Experiments find that Co66Fe5Cr9Si5B15 (amorphous) has a saturation magnetostriction of 0 10⁻⁶.
Experiment gives Y3Fe5O12 (Ia-3d, garnet, along [111]) a saturation magnetostriction of -3 10⁻⁶.
Experiments find that Fe3Al (along [111], 298 K) has a saturation magnetostriction of 2.8 10⁻⁶.
Experiments find that NiFe2O4 (along [100], 298 K) has a saturation magnetostriction of -46 10⁻⁶.
Experiment gives Fe71.5Ga28.5 (DO3, value is (3/2) lambda100, rapidly cooled, along [100]) a saturation magnetostriction of 440 10⁻⁶.
Experiment gives Y3Fe5O12 (along [100], 298 K) a saturation magnetostriction of -1 10⁻⁶.
Experiment gives Fe3O4 (magnetite, along [100]) a saturation magnetostriction of -19.5 10⁻⁶.
Experiments find that Er3Fe5O12 (Ia-3d, garnet, along [111], 196 K) has a saturation magnetostriction of -8.8 10⁻⁶.